{"formula": "LiTaO3 (constant strain (clamped), in the basal plane)", "source": "experimental", "static permittivity": 41}
{"formula": "KNbO3 (orthorhombic, clamped, along b, 298 K)", "source": "experimental", "static permittivity": 780}
{"formula": "SrTiO3 (film, at 1 kHz, zero bias, 2.5 um film, 4 K)", "source": "experimental", "static permittivity": 930}
{"formula": "Ca2Ti2O6 (film, pyrochlore, approximate, 100 Hz to 10 MHz, 298 K)", "source": "experimental", "static permittivity": 100}